TlGaSn₂Se₆ possesses an energy gap of about 1.86 eV. PdTl₂ has no energy gap: it is a metal.